Laboratory data

In the laboratory, Be (amorphous) shows a superconducting temperature of 9.95 K.
According to lab measurements, Tl2Ba2CaCu1.88Co0.12O8 (ceramic, Tl-2212, nominal cations) has a superconducting temperature of 87 K.
According to lab measurements, Ga (stable phase) has a superconducting temperature of 1.08 K.
According to lab measurements, Nb3Sn (Pm-3n, A15, bulk) has a superconducting temperature of 18.5 K.
According to lab measurements, Nb3Rh0.02Au0.98 (Pm-3n, Cr3Si type) has a superconducting temperature of 11.9 K.
According to lab measurements, Nb0.7Ti0.3N0.64C0.19 (Fm-3m, B1 (NaCl), onset; metal ratio nominal, N and C contents analysed) has a superconducting temperature of 17.8 K.
In the laboratory, Nb3Sn0.92Al0.08 (A-15, about 8% Al substituted for Sn, maximum Tc) shows a superconducting temperature of 18.6 K.
According to lab measurements, NbSnTaV (A15) has a superconducting temperature of 6.2 K.
In the laboratory, Lu3Ir4Sn13 (Pr3Rh4Sn13 type, cP40) shows a superconducting temperature of 3.2 K.
In the laboratory, YIC (Gd2C2I2 type) shows a superconducting temperature of 10 K.
According to lab measurements, La2CuO4.04 (diamagnetic onset at 10 mT) has a superconducting temperature of 30 K.
According to lab measurements, (PbS)1.14NbS2 (misfit layer, monolayer NbS2) has a superconducting temperature of 2.475 K.
According to lab measurements, Cr8Mo32W12Re35Ru13C20 (β-Mn type) has a superconducting temperature of 4.73 K.
According to lab measurements, Ti45Nb40Si10B5 (amorphous) has a superconducting temperature of 5.5 K.
In the laboratory, YBa2Cu3O7 (film, 300 nm film on LaAlO3, e-beam evaporated, mostly c-axis oriented) shows a superconducting temperature of 89.4 K.
In the laboratory, YBa2(Cu0.99Fe0.01)3O7 shows a superconducting temperature of 91 K.
According to lab measurements, LaNiBN has a superconducting temperature of 4.1 K.
According to lab measurements, La0.6Y0.4 (La type, hexagonal) has a superconducting temperature of 1.7 K.
According to lab measurements, Br2Mo6S6 (Mo6PbS8 type) has a superconducting temperature of 13.8 K.
In the laboratory, Hg0.5Pb0.5Ba2Ca2Cu3O8 (tetragonal) shows a superconducting temperature of 103 K.
According to lab measurements, Ta (cubic) has a superconducting temperature of 4.4 K.
According to lab measurements, La1.85Sr0.15CuO4 (film, zero resistance, epitaxial film on SrTiO3(100)) has a superconducting temperature of 28.6 K.
According to lab measurements, BaPt3.25Au0.75Ge12 (filled skutterudite, in 2 mT field) has a superconducting temperature of 6.27 K.
According to lab measurements, Tb(Rh0.75Ir0.25)4B4 (P42/nmc, CeCo4B4 type) has a superconducting temperature of 0.3 K.
In the laboratory, V3Si (Pm-3n, A15, before irradiation, long-range order 0.95) shows a superconducting temperature of 17 K.
According to lab measurements, Ti0.50Nb0.25Mo0.25 (annealed 1100 C, quenched, cold drawn 99.9%; nominal composition) has a superconducting temperature of 4.3 K.
In the laboratory, Mo6Se8 (Chevrel) shows a superconducting temperature of 6.3 K.
According to lab measurements, Y2Ba4Cu7O14 (onset; oxygen content 14+y) has a superconducting temperature of 40 K.
In the laboratory, Lu0.275Rh0.725 (Fd-3m, C15, non-stoichiometric Laves phase) shows a superconducting temperature of 1.27 K.
According to lab measurements, Zr0.95V0.05B2 (P6/mmm, polycrystal, AlB2 type) has a superconducting temperature of 8.2 K.
According to lab measurements, YBaCaCu3O7 has a superconducting temperature of 77 K.
According to lab measurements, Cd1.1Mo6S8 (Chevrel phase) has a superconducting temperature of 3.5 K.